Values from experiment

According to lab measurements, ZrI4 (cubic) has a density of 4.85 g/cm³.
In the laboratory, Cu2(OH)3Cl (R-3m, paratacamite, calculated from X-ray cell) shows a density of 3.75 g/cm³.
In the laboratory, Na (initial density of shock samples) shows a density of 0.968 g/cm³.
According to lab measurements, Se (hexagonal, solid at melting point, 493 K) has a density of 4.69 g/cm³.
According to lab measurements, Al2O3 (ceramic, high purity) has a density of 3.93 g/cm³.
In the laboratory, P4S4 (α) shows a density of 2.22 g/cm³.
In the laboratory, LiNbO3 (trigonal) shows a density of 4.64 g/cm³.
According to lab measurements, OsGe2 (C2/m, monoclinic) has a density of 11.1 g/cm³.
According to lab measurements, SrSO4 (298 K) has a density of 3.91 g/cm³.
In the laboratory, Ti3SiC2 (312 MAX phase, theoretical density from lattice parameters) shows a density of 4.52 g/cm³.
According to lab measurements, Ca2(HPO4)(SO4)(H2O)4 (Cc, ardealite, measured specific gravity) has a density of 2.3 g/cm³.
In the laboratory, Cu3AsS4 (enargite, mineral, from specific gravity) shows a density of 4.4 g/cm³.
According to lab measurements, LiGaO2 has a density of 4.19 g/cm³.
In the laboratory, GeO2 (P42/mnm, rutile) shows a density of 6.26 g/cm³.
In the laboratory, SbSBr (Pnma, 298 K) shows a density of 4.94 g/cm³.
In the laboratory, Fe (commercial iron, 0.2 wt% impurity) shows a density of 7.87 g/cm³.